Measured properties

formula, source, transition pressure [kbar]
"RbI (Fm-3m, NaCl structure, to CsCl structure, approximate, 298 K)", measured, 3.9